Reported measurements

Researchers measured InP (acceptor (-/0), substitutional on cation site, for Mn) and found that its defect level above the valence band is 0.22 eV.
When Si (single acceptor, p-type, for Co-B pair) is measured, the defect level above the valence band is 0.46 eV.
When Ge (double acceptor, first ionization level, for Zn) is measured, the defect level above the valence band is 0.03 eV.
Researchers measured SiC (P63mc, 6H, donor, quasi-cubic Si sites, for V) and found that its defect level above the valence band is 1.5 eV.
Researchers measured InP (single acceptor, substitutional on cation site, hole trap, approximate, for Rh) and found that its defect level above the valence band is 0.73 eV.
Researchers measured Si (hole trap, for Pd) and found that its defect level above the valence band is 0.32 eV.
Researchers measured Si (acceptor, substitutional on Si site, for B) and found that its defect level above the valence band is 0.045 eV.
When Ge (acceptor, second ionization level (E2), for Ni) is measured, the defect level above the valence band is 0.44 eV.
Researchers measured Ge (acceptor, for Ga) and found that its defect level above the valence band is 0.011 eV.
Researchers measured Ge (diamond, acceptor, for In) and found that its defect level above the valence band is 0.011 eV.
When Ge (donor, for Co) is measured, the defect level above the valence band is 0.09 eV.
When C (Fd-3m, diamond, acceptor, activation energy at 1e18 cm-3 boron, for B) is measured, the defect level above the valence band is 0.35 eV.
When Si (donor, interstitial, after quenching, for Fe) is measured, the defect level above the valence band is 0.39 eV.
When SiO2 (amorphous, film, donor (hole trap), +1/0, for O vacancy) is measured, the defect level above the valence band is 1.4 eV.
Researchers measured Si (hole trap, quenched, for Fe-B pair) and found that its defect level above the valence band is 0.1 eV.
Researchers measured Si (Fd-3m, diamond structure, acceptor, approximate, for B) and found that its defect level above the valence band is 0.045 eV.
When Ge (donor level, substitutional, for Au) is measured, the defect level above the valence band is 0.04 eV.
Researchers measured Ge (acceptor, substitutional, for Ga) and found that its defect level above the valence band is 0.011 eV.
When InSb (double acceptor, deeper level, for Au) is measured, the defect level above the valence band is 0.066 eV.
Researchers measured Si (hole trap, for Cu) and found that its defect level above the valence band is 0.53 eV.
When Si (acceptor, singly charged Zn- level, for Zn) is measured, the defect level above the valence band is 0.31 eV.
Researchers measured Si (1 MeV electron irradiated, for divacancy) and found that its defect level above the valence band is 0.21 eV.
When Si (donor, for Fe) is measured, the defect level above the valence band is 0.39 eV.
Researchers measured InP (deep acceptor, for Co) and found that its defect level above the valence band is 0.32 eV.
When Si (acceptor (0/-), for Pt) is measured, the defect level above the valence band is 0.89 eV.
When GaAs (double donor, second ionisation level, As on Ga site, for As antisite) is measured, the defect level above the valence band is 0.54 eV.
When Si (donor, optical transition Fe2+ to Fe2 0, for Fe2 pair) is measured, the defect level above the valence band is 0.61 eV.
Researchers measured ZnS (Cr2+/Cr+ charge transition, Franck-Condon energy given separately, for Cr) and found that its defect level above the valence band is 2.4 eV.
When GaAs (F-43m, zincblende, acceptor, for Cu) is measured, the defect level above the valence band is 0.44 eV.
When Si (double acceptor, second ionization level, for Ni) is measured, the defect level above the valence band is 0.7 eV.
When InP (acceptor, for Cu) is measured, the defect level above the valence band is 0.06 eV.
Researchers measured Ge (donor, D+, for Co) and found that its defect level above the valence band is 0.09 eV.